As measured, MnO (powder, cubic, 298 K) is found to have a unit cell of a = 4.446 Å.

As measured, NbAl3 (I4/mmm, D0_22) is found to have a unit cell of a = 3.841 Å, c = 8.609 Å.

Sn24P19.6Br8 (clathrate-I) was studied experimentally, and its unit cell equals a = 10.814 Å.

Rb0.33MoO3 (monoclinic red bronze) was studied experimentally, and its unit cell equals a = 14.809 Å, b = 7.726 Å, c = 6.41 Å.

As measured, SrCeO3 (perovskite) is found to have a unit cell of a = 4.27 Å.

Ca11Si4O18F2 (P63/mmc, hexagonal pseudocell, true cell is triclinic) was studied experimentally, and its unit cell equals a = 7.099 Å, c = 5.687 Å.

Ag1.98Pb1.24Mn0.84Sb6.04S12 (uchucchacuaite, orthorhombic) was studied experimentally, and its unit cell equals a = 12.96 Å, b = 19.32 Å, c = 4.13 Å.

As measured, YbO (Fm-3m, rock-salt, impure sample) is found to have a unit cell of a = 4.87 Å.